The energy gap is 2.24 eV for Mn0.5Cd0.5S and 0.4 eV for TlBiS2.